Reported measurements

## AgCl (Fm-3m, sodium chloride structure, for Ag)
Lab-measured results
Frenkel pair formation energy: 139.7 kJ/mol

## AgBr (Fm-3m, NaCl structure, for Ag)
Lab-measured results
Frenkel pair formation energy: 110 kJ/mol

## SrF2 (Fm-3m, fluorite, for F)
Lab-measured results
Frenkel pair formation energy: 220 kJ/mol